Laboratory data

[measured] PuO2 (fcc): density = 11.46 g/cm³
[measured] Pb5Sb4S11 (β, orthorhombic): density = 6.21 g/cm³
[measured] Ni0.925Ti0.075 (polycrystal, 293 K): density = 8.64 g/cm³
[measured] Na2ZnGe2Se6 (tetragonal, X-ray density): density = 4.303 g/cm³
[measured] CuAl2 (body-centered tetragonal): density = 4.34 g/cm³
[measured] LaF3 (LaF3 type, X-ray density from lattice constants): density = 5.93 g/cm³
[measured] Zn2SiO4 (willemite, synthetic, flux grown): density = 4.25 g/cm³
[measured] CdO: density = 8 g/cm³
[measured] C (graphite, theoretical full density, 298 K): density = 2.27 g/cm³
[measured] Fe0.780Al0.220: density = 6.74 g/cm³
[measured] Al (fcc): density = 2.71 g/cm³
[measured] SiO2 (film, TEOS deposited at 700 C): density = 2.2 g/cm³
[measured] Na6(SO4)2CO3 (Pmmn, burkeite): density = 2.57 g/cm³
[measured] Fe2(SO4)3 (orthorhombic, 291 K): density = 3.097 g/cm³
[measured] U (printed as specific gravity): density = 18.8 g/cm³
[measured] Co3N (hexagonal close-packed): density = 7.92 g/cm³